Laboratory data

compound & method & unit cell \\
\hline
BaTiO3 (orthorhombic, 263 K) & experiment & a = 5.682 Å, b = 5.669 Å, c = 3.99 Å \\
CsPuF6 (rhombohedral) & experiment & a = 8.006 Å, c = 8.37 Å \\
Cu2ZnSnS4 (I-4, powder, kesterite, stoichiometric, cooled at 1 K/h) & experiment & a = 5.419 Å, c = 10.854 Å \\
Nd6MnGe2S14 (hexagonal) & experiment & c = 5.75 Å \\
Cu3N (Pm-3m, D0_9) & experiment & a = 3.81 Å \\
Mg(OH)2 (P-3m1, brucite type) & experiment & a = 3.142 Å \\
FeSi (bcc-type cubic, 300 K) & experiment & a = 2.791 Å \\
Ce2Ni5C3 (P4/mbm, tetragonal) & experiment & a = 8.307 Å, c = 3.979 Å \\
Ar (Fm-3m, fcc, higher-temperature entry of two) & experiment & a = 5.47 Å \\
Cu2O(SO4) (dolerophanite, 298 K) & experiment & a = 9.355 Å, b = 6.312 Å, c = 7.628 Å \\
Nb3Sn (cubic, 293 K) & experiment & a = 5.291 Å \\
Cu(IO3)(OH) (salesite) & experiment & a = 4.79 Å, b = 10.79 Å, c = 6.71 Å \\
PbBr2 & experiment & a = 4.72 Å, b = 8.06 Å, c = 9.54 Å \\
CeTe3 (NdTe3 type) & experiment & b = 25.99 Å \\
V5Si3 (P63/mcm, D8_8) & experiment & a = 7.12 Å, c = 4.832 Å \\
Cd(ClO4)2(H2O)6 (P3m1) & experiment & a = 7.994 Å, c = 5.33 Å \\
Ti3O2 (tetragonal, phase range includes this composition) & experiment & a = 5.33 Å, c = 6.645 Å \\
Bi2Sr2Ca0.7Na0.3Cu2O8 (ceramic, 2212, nominal composition, oxygen content not determined) & experiment & a = 5.423 Å, b = 5.434 Å, c = 30.91 Å \\
Sn3P4 (P4Sn3 type) & experiment & c = 28.392 Å \\
Mn3B(PO4)(OH)6 (seamanite) & experiment & b = 15.14 Å \\
RuTe2 (Pa-3, pyrite) & experiment & a = 6.391 Å \\
Cu2CdSnS4 (298 K) & experiment & a = 5.586 Å, c = 10.83 Å \\
MgTl4(P3O9)2 & experiment & a = 7.191 Å, c = 19.55 Å \\
AlPd (Pm-3m, CsCl type, high-temperature form) & experiment & a = 3.036 Å \\
Pu2C3 (body-centred cubic, C-rich composition) & experiment & a = 8.132 Å \\
Ni2.86Te2 (P-4m2, tetragonal superstructure, low-temperature form) & experiment & a = 7.564 Å, c = 6.062 Å \\
NiP3 (NiP3 type) & experiment & a = 7.821 Å \\
Pd5(GaAs)2 (hexagonal) & experiment & a = 6.73 Å, c = 3.38 Å \\
NiTiO3 (R-3, ilmenite type) & experiment & a = 5.039 Å, c = 13.811 Å \\
PrO (Fm-3m, rock salt, phase prepared at high pressure) & experiment & a = 5.031 Å \\
H2O (R-3, ice II, hexagonal axes, quenched) & experiment & c = 6.25 Å \\
NdCoO3 (Pm-3m, cubic) & experiment & a = 3.77 Å \\